Laboratory data

Experiments find that Si (amorphous, film, hydrogenated a-Si:H, glow discharge at 250 C, 1983 film, Tauc plot) has an optical gap of 1.7 eV.
Experiments find that GaP (substrate, indirect gap, optical absorption) has an optical gap of 2.25 eV.